Measured properties

composition & method & saturation moment per atom [μB] \\
\hline
Fe0.894V0.106 & experiment & 1.91 \\
Ni (saturation, low temperature) & experiment & 0.61 \\
Dy (0 K) & experiment & 10.1 \\
Ti0.95V0.05O2 (film, dilute magnetic oxide film, printed per 3d dopant ion) & experiment & 0.07 \\
Co2FeAl (film, Heusler, epitaxial film, low temperature) & experiment & 1.25 \\
Gd3Fe5O12 (Ia-3d, garnet, at 0 K) & experiment & 0.7965 \\
Fe (bcc, derived from measured saturation flux density) & experiment & 2.1 \\
MnFeGaO4 (spinel, quenched) & experiment & 0.119 \\